Experimental results

BaSr4Ta4O15 (ceramic, microwave frequency) | experimental | static permittivity 31.7
Al2O3 (R-3c, ceramic, α (corundum), at 10 GHz, 99.9% alumina, grain size 15-45 um, 298 K) | experimental | static permittivity 10.1
CuFe2O4 (magnitude of complex permittivity, at 172.5 MHz, 298 K) | experimental | static permittivity 11.1
KTaO3 (cubic, 77.2 K) | experimental | static permittivity 825
AlP (zincblende) | experimental | static permittivity 9.8
LiAlSi2O6 (ceramic, spodumene, at 1 MHz) | experimental | static permittivity 6.4
C (Fd-3m, diamond cubic, 0 K) | experimental | static permittivity 5.5
Al2O3 (ceramic, at 10 GHz, 300 K) | experimental | static permittivity 9.5
KAlSi2O6 (powder, leucite, 60 Hz, 250 mesh powder in liquid) | experimental | static permittivity 6.78
Bi2O3 (film, RF sputtered) | experimental | static permittivity 25
S (at 100 Hz to 1 kHz, along [001], 298 K) | experimental | static permittivity 4.44
Y2O3 (Mn2O3 type, cubic) | experimental | static permittivity 14
CaCO3 (R-3c, calcite, at audio frequency, along c, 293 K) | experimental | static permittivity 8
Dy2O3 (at 0.5 to 1.5 MHz, 293 K) | experimental | static permittivity 12.1
Ba0.92Ca0.08TiO3 (ceramic, poled, K3 along poling axis, along c, 298 K) | experimental | static permittivity 1235
SnTe (from infrared data, 298 K) | experimental | static permittivity 1770
ZnO (compressional-mode transducer orientation) | experimental | static permittivity 8.84
Si4Al2O2N6 (ceramic, β) | experimental | static permittivity 7.72
AlN (along c, 298 K) | experimental | static permittivity 10.5
Al2O3 (ceramic, commercial alumina ceramic) | experimental | static permittivity 9.5
HfO2 (film, approximate, ALD film on Si) | experimental | static permittivity 20
BaCO3 (at 200 kHz, 291 K) | experimental | static permittivity 8.53
KSr2Nb5O15 (unclamped, in the basal plane) | experimental | static permittivity 1200
PbZr0.52Ti0.48O3 (ceramic, doped 1.0 mol% La, sintered density 7.43 g/cm3) | experimental | static permittivity 1780
KMg3AlSi3O10F2 (fluor-phlogopite, synthetic mica) | experimental | static permittivity 6.3
SiO2 (quartz, in the basal plane) | experimental | static permittivity 4.44
Al2O3 (ceramic, 48-62 Hz, >99% Al2O3 ceramic, 293 K) | experimental | static permittivity 9
HfO2 (film) | experimental | static permittivity 20.1
ZnO (in the basal plane) | experimental | static permittivity 7.8
PbS (Fm-3m, galena, from infrared, 298 K) | experimental | static permittivity 200
Zn2Ti0.167Zr0.833O4 (β) | experimental | static permittivity 25
CaMg(CO3)2 (dolomite, at 75 cm wavelength, along c) | experimental | static permittivity 6.8